{"formula": "SiC (P63mc, 6H, donor, cubic site k1, for N)", "source": "experimental", "defect level below the conduction band [meV]": 140}
{"formula": "Ga2O3 (β, shallow donor, neutral state of negative-U donor; Si assignment proposed, for Si)", "source": "experimental", "defect level below the conduction band [meV]": 28}
{"formula": "ZnSe (donor, anion site, for Cl)", "source": "experimental", "defect level below the conduction band [meV]": 27}
{"formula": "C (Fd-3m, diamond, donor, from pair spectra taking boron acceptor at 370 meV, for P)", "source": "experimental", "defect level below the conduction band [meV]": 650}
{"formula": "Si (donor, second S centre (S'), optical ionisation energy, for S)", "source": "experimental", "defect level below the conduction band [meV]": 109}
{"formula": "SiC (P63mc, 6H, donor, h site, for N)", "source": "experimental", "defect level below the conduction band [meV]": 81}
{"formula": "Ge (donor, substitutional, for As)", "source": "experimental", "defect level below the conduction band [meV]": 14}